Laboratory data

ThO2 (cubic) by measurement -> formation enthalpy -292.6 kcal/mol
Al2Si2O5(OH)4 (kaolinite, 298 K) by measurement -> formation enthalpy -964.7 kcal/mol
RuO4 (298 K) by measurement -> formation enthalpy -52 kcal/mol
Dy2O3 (298 K) by measurement -> formation enthalpy -446 kcal/mol
Na2H2P2O5 (298 K) by measurement -> formation enthalpy -505.6 kcal/mol
MgCl2 (R-3m, CdCl2 type, 298 K) by measurement -> formation enthalpy -153.3 kcal/mol
SrSO4 (precipitate, 298 K) by measurement -> formation enthalpy -346.5 kcal/mol
(NH4)2CrO4 (298 K) by measurement -> formation enthalpy -279 kcal/mol